Measured properties

GaP0.7As0.3 (film, single-crystal epitaxial film, 300 K) | experimental | spin-orbit splitting of the valence band 0.19 eV
GaSb | experimental | spin-orbit splitting of the valence band 0.752 eV
GaAs (near zone centre) | experimental | spin-orbit splitting of the valence band 0.34 eV
InAs | experimental | spin-orbit splitting of the valence band 0.45 eV
GaP0.2As0.8 (300 K) | experimental | spin-orbit splitting of the valence band 0.33 eV
InP (F-43m) | experimental | spin-orbit splitting of the valence band 0.1 eV
CdTe (zincblende) | experimental | spin-orbit splitting of the valence band 0.9 eV
NaBr | experimental | spin-orbit splitting of the valence band 0.5 eV